| composition | bond length [Å], lab-measured |
|---|---|
| CsPbI3 (yellow low-temperature form, NH4CdCl3 type, shortest of three Pb-I distances in distorted octahedron, for Pb-I) | 3.01 |
| Mg3V2O8 (mean metal-anion distance, for Mg-O) | 2.095 |
| Te (P3121, α, A8, for Te-Te, 298 K) | 2.834 |
| Li6MoN4 (P42/nmc, fluorite-derived, Li(1) site, mean over 4 neighbours, for Li-N) | 2.13 |
| CeNi5Sn (P63/mmc, for Ce-Sn) | 3.21 |
| CuEuO2 (R-3m, delafossite, for Cu-O) | 1.895 |
| ErBa2Cu3O7 (Pmmm, orthorhombic, rare earth to O(3) bond, for Er-O) | 2.355 |
| Sr9Zn4Cu2O14 (C2/m, shorter of two Cu-O distances, for Cu-O) | 1.81 |
| TiCl3 (α, AsI3 type, for Ti-Cl) | 2.5 |
| PtBi2 (h1, pyrite type, for Bi-Bi, 298 K) | 3 |
| Gd3(BO3)2F3 (C2/c, Gd1-F2, shortest to the fully ordered F site, for Gd-F, 293 K) | 2.368 |
| ThS2 (Pnma, PbCl2 type, shortest of nine Th-S distances, for Th-S) | 2.796 |
| Ca2VO4Cl (Pbcm, spodiosite, shortest, Ca(1)-O(2), for Ca-O) | 2.34 |
| Ni2SiO4 (Fd-3m, spinel (γ), for Ni-O) | 2.063 |
| K2SeO4 (Pnma, β-K2SO4 type, normal phase, average over 11 O around K(1), for K-O, 298 K) | 3.14 |
| K (for K-K) | 4.618 |
| Ne (fcc, for Ne-Ne) | 3.16 |
| Ge (Fd-3m, diamond, for Ge-Ge) | 2.447 |
| SnI2 (shortest of several unequal bonds, for Sn-I) | 3 |
| NaHAs2O6 (octahedral As, bridging O, axial, for As-O) | 1.87 |
| LiH (for Li-H) | 2.042 |
| KMg3AlSi3O10(OH)2 (phlogopite, mean octahedral distance, approximate, for Mg-O, 298 K) | 2.06 |
| Pb5Sb8S17 (plagionite, shortest bond, fourth Sb site, for Sb-S) | 2.46 |
| Si5O(PO4)6 (six equal Si-O in SiO6 octahedron, Si site symmetry -3, for Si-O) | 1.758 |